Measurements on Pt (1273 K) yield a thermal conductivity of 78.7 W/(m K). By experiment, one obtains for Zn (373 K) a thermal conductivity of 111 W/(m K). By experiment, one obtains for Ru (hcp) a thermal conductivity of 103.67 W/(m K). By experiment, one obtains for ZrN (ceramic) a thermal conductivity of 27 W/(m K). Measurements on SiC (ceramic, sintered, bulk density 3.10 g/cm3) yield a thermal conductivity of 110 W/(m K). Measurements on SiC (150 K) yield a thermal conductivity of 140 W/(m K). Measurements on CaO (1273 K) yield a thermal conductivity of 7.18 W/(m K). Measurements on La2AlTaO7 (ceramic, mean over range, 293 to 1473 K) yield a thermal conductivity of 1.71 W/(m K). Measurements on ThO2 (1273 K) yield a thermal conductivity of 2.55 W/(m K). Measurements on Al2O3 (ceramic, 99.5% purity, 293 K) yield a thermal conductivity of 34.6 W/(m K). Measurements on Cr2S3 yield a thermal conductivity of 2.43 W/(m K). Measurements on LiYF4 (I41/a, scheelite, along a, 300 K) yield a thermal conductivity of 5.3 W/(m K).